Y3Co has a band gap of 0 eV. It is a metal. $E_g$(YLF (LiYF4)) = 10.3 eV.